| composition | electron mobility [cm²/(V s)], experimental |
|---|---|
| Pb2P2Se6 | 10 |